## FeTiO3 (for Fe, 298 K)
Experimental results
quadrupole splitting: 0.65 mm/s

## SnO2 (P42/mnm, powder, rutile, for Sn, 76 K)
Experimental results
quadrupole splitting: 0.51 mm/s